Laboratory data

Task: give the experimental result for Bi4Ti3O12 (film, m = 3 bismuth-layer structure, c-axis oriented 400 nm film on MgO (001)).
Answer: unit cell c = 32.96 Å

Task: give the experimental result for RhTe2 (P-3m1, CdI2 type, high-temperature form).
Answer: unit cell a = 3.92 Å, c = 5.41 Å

Q: What unit cell has been measured for ErRh2Ge2 (I4/mmm, CeAl2Ga2 type)?
A: a = 4.094 Å, c = 10.17 Å.

Q: What unit cell has been measured for Gd (α, hcp)?
A: a = 3.636 Å, c = 5.783 Å.

Q: What unit cell has been measured for CrN (Fm-3m, NaCl type)?
A: a = 4.14 Å.

Q: What unit cell has been measured for Mn (β)?
A: a = 6.313 Å.

Q: What unit cell has been measured for Ba5Si8O21?
A: b = 4.697 Å, c = 13.896 Å.

Q: What unit cell has been measured for Hf (P63/mmc, hcp (A3), 4.0 at.% Zr, 298 K)?
A: a = 3.196 Å, c = 5.057 Å.